- C (Fd-3m, film, diamond, zone-centre optical phonon, from phosphorus bound-exciton replica spacing): zone-centre TO phonon (lab-measured) 164 meV
- GaN (P63mc, wurtzite, E1 (TO perpendicular)): zone-centre TO phonon (lab-measured) 69 meV
- GaSb (zincblende, 300 K): zone-centre TO phonon (lab-measured) 28 meV
- ZnSe (90 to 250 K): zone-centre TO phonon (lab-measured) 26 meV
- AlN: zone-centre TO phonon (lab-measured) 81 meV
- C (Fd-3m, diamond, zone-centre optical phonon, from boron bound-exciton replica spacing, 100 K): zone-centre TO phonon (lab-measured) 167 meV
- GaAs (film, 300 K): zone-centre TO phonon (lab-measured) 33 meV
- ZnSe (wurtzite, 4 K): zone-centre TO phonon (lab-measured) 26 meV
- HgTe (F-43m, zincblende, 4 K): zone-centre TO phonon (lab-measured) 15 meV